Laboratory data

Au (monovacancy, divacancy and detrapping effects included) by measurement -> vacancy formation energy 0.96 eV
Rb by measurement -> vacancy formation energy 0.3 eV
Au by measurement -> vacancy formation energy 0.89 eV
Cd (hcp) by measurement -> vacancy formation energy 0.44 eV
Nb (bcc) by measurement -> vacancy formation energy 3.07 eV
Nb (bcc) by measurement -> vacancy formation energy 3.1 eV
Au (Fm-3m, fcc) by measurement -> vacancy formation energy 0.96 eV
Cu (Fm-3m) by measurement -> vacancy formation energy 1.22 eV
W (for W) by measurement -> vacancy formation energy 4 eV
Ag by measurement -> vacancy formation energy 1.1 eV
W (bcc, monovacancy) by measurement -> vacancy formation energy 3.5 eV
Cu by measurement -> vacancy formation energy 1.26 eV
Nb (for Nb) by measurement -> vacancy formation energy 2.6 eV
Fe (α, ferromagnetic) by measurement -> vacancy formation energy 1.6 eV
Cu by measurement -> vacancy formation energy 1.31 eV
Na (Im-3m, bcc, monovacancy formation enthalpy) by measurement -> vacancy formation energy 0.36 eV